Values from experiment

Task: give the experimental result for CdF2.
Answer: melting point 1070 °C

Task: give the experimental result for Li2SnS3 (approximate).
Answer: melting point 750 °C

Task: give the experimental result for Os (hexagonal close packed).
Answer: melting point 3045 °C

Q: What melting point has been measured for Au0.744Cu0.256?
A: 940 °C.

Task: give the experimental result for SeO3 (tetragonal).
Answer: melting point 118 °C

Q: What melting point has been measured for YbCl2 (SrI2 type)?
A: 702 °C.

Q: What melting point has been measured for KPO3?
A: 804 °C.

Task: give the experimental result for BaZrO3.
Answer: melting point 2688 °C

Task: give the experimental result for S.
Answer: melting point 112.8 °C

Task: give the experimental result for NaIO4.
Answer: melting point 300 °C

Task: give the experimental result for NbBe12.
Answer: melting point 1690 °C

Q: What melting point has been measured for Co2Ta?
A: 1604 °C.